Reported measurements

Tl (P63/mmc, alpha, hcp, adiabatic, 295 K) | experimental | elastic constant C44 7.27 GPa
MgO (Fm-3m, periclase, 80 K) | experimental | elastic constant C44 156.73 GPa
MgO | experimental | elastic constant C44 164.6 GPa
Cu (adiabatic, 0 K) | experimental | elastic constant C44 81.8 GPa
FeS2 (Pa-3, pyrite, 301 K) | experimental | elastic constant C44 106.8 GPa
Ge (diamond cubic, n-type, 45 ohm cm, 298 K) | experimental | elastic constant C44 66.8 GPa
SiO2 (α-quartz) | experimental | elastic constant C44 58.3 GPa
LiF (Fm-3m, NaCl type) | experimental | elastic constant C44 62.8 GPa
SiC (F-43m, 3C) | experimental | elastic constant C44 250 GPa
UPt3 (P63/mmc, hexagonal, 300 K) | experimental | elastic constant C44 37.4 GPa
LiCsSO4 (Pcmn axis setting, 298 K) | experimental | elastic constant C44 10.9 GPa
Ag0.9808Cd0.0192 | experimental | elastic constant C44 45.93 GPa
Al (300 K) | experimental | elastic constant C44 28 GPa
Fe0.95O (wüstite) | experimental | elastic constant C44 46.1 GPa
Ni (293 K) | experimental | elastic constant C44 112 GPa
Si (Fd-3m, diamond, pure) | experimental | elastic constant C44 79.6 GPa
MgO (1800 K) | experimental | elastic constant C44 133.1 GPa
KCl0.422Br0.578 (298 K) | experimental | elastic constant C44 5.57 GPa
LiCl (Fm-3m, NaCl structure, adiabatic, 4.2 K) | experimental | elastic constant C44 26.92 GPa
Sr0.5Ba0.5Nb2O6 (tetragonal (4mm)) | experimental | elastic constant C44 66.3 GPa
Cu (800 K) | experimental | elastic constant C44 62.3 GPa
Bi (R-3m, α-As type) | experimental | elastic constant C44 11.5 GPa
C (diamond, 298 K) | experimental | elastic constant C44 566 GPa
Na (299 K) | experimental | elastic constant C44 4.19 GPa